Experiment gives MoS2 (Debye fit near T/theta = 0.3, calorimetric) a Debye temperature of 290 K.